Task: give the experimental result for YBa2Cu3O6 (oxygen content 6.0 to 6.15, non-superconducting, Cu(2) spins).
Answer: Néel temperature 390 K

Task: give the experimental result for NaV6O15 (β).
Answer: Néel temperature 24 K

Task: give the experimental result for MnIn0.6Cr1.4S4.
Answer: Néel temperature 17 K

Task: give the experimental result for FeOOH (akaganeite (β)).
Answer: Néel temperature 259 K